Experimental results

NaCl | experimental | heat capacity 52.33 J/(mol K)
SiO2 (amorphous, vitreous silica aged at 1000 C, 293 K) | experimental | heat capacity 43.8 J/(mol K)
Se (α, 298 K) | experimental | heat capacity 25.04 J/(mol K)
ZnFe2O4 (ceramic, 292.86 K) | experimental | heat capacity 136.8 J/(mol K)